Laboratory data

Q: What Debye temperature has been measured for Nb (Im-3m, bcc, low-temperature limit, calorimetric)?
A: 277 K.

Q: What Debye temperature has been measured for As2O5 (determined at T about half the Debye temperature, calorimetric)?
A: 240 K.

Q: What Debye temperature has been measured for In (effective value at T near half the Debye temperature, calorimetric)?
A: 140 K.

Q: What Debye temperature has been measured for Sm (rhombohedral, low-temperature value)?
A: 166 K.